compound	Vickers hardness (experimental) [GPa]
CsI (Pm-3m, CsCl structure, 298 K)	0.12
Al2O3 (ceramic, 99.997% pure, fine grain (≤5 µm))	17